The band gap of silver indium selenide (AgInSe₂) is 1.23 eV.

For AgGaO₂ (β), E_g = 2.18 eV.

Ag₂GeTe₃ is a narrow-gap material with a band gap of 0.25 eV.

AgFeSe₂ is a narrow-gap material. Its band gap is about 0.23 eV.

The accepted value for the band gap of cesium silver antimony bromide (Cs₂AgSbBr₆) is 1.64 eV.

Take the band gap of AgGaSnSe₄ to be about 1.7 eV.